## Tl2Ba2CuO6 (optimally doped)
Experimental results
superconducting temperature: 92.5 K

## Nb3Ga (arc-melted)
Experimental results
superconducting temperature: 15.6 K

## Ca10Ir4As8(Fe1.93Ir0.07As2)5 (P4/n, tetragonal 10-4-8, Ir content x = 0.07-0.08 in Fe2-xIrx)
Experimental results
superconducting temperature: 16 K

## URhGe
Experimental results
superconducting temperature: 0.25 K

## Cr (film, ion-beam sputtered with Ar, gas incorporated)
Experimental results
superconducting temperature: 0.6 K

## YBa2Cu3O7 (film, orthorhombic perovskite, zero resistance, a-axis oriented film on SrTiO3)
Experimental results
superconducting temperature: 88 K

## Hg (solid, zero resistance)
Experimental results
superconducting temperature: 4.15 K

## GeIrLa (I41md, LaPtSi type)
Experimental results
superconducting temperature: 1.64 K

## LaRu4P12 (Im-3, skutterudite (CoAs3 type))
Experimental results
superconducting temperature: 7 K

## MoN1.1 (Fm-3m, film, B1 (NaCl type), onset)
Experimental results
superconducting temperature: 12.5 K

## UPd2Al3 (hexagonal, crystal used for neutron scattering)
Experimental results
superconducting temperature: 1.8 K

## Rb2CsC60 (approximate maximum value)
Experimental results
superconducting temperature: 31 K

## TbMo6S8 (nominal Tb content 1.0 to 1.2)
Experimental results
superconducting temperature: 2.05 K

## LaO0.9F0.1FeAs (approximate, in 7.05 T field parallel to ab)
Experimental results
superconducting temperature: 22 K

## Al (zero-disorder value)
Experimental results
superconducting temperature: 1.16 K

## Re (close-packed hexagonal)
Experimental results
superconducting temperature: 1.699 K